Reported measurements

Fe (whisker) by measurement -> density 7.9 g/cm³
Ag3Pb2Sb3S8 (diaphorite, orthorhombic, calculated from X-ray cell) by measurement -> density 6 g/cm³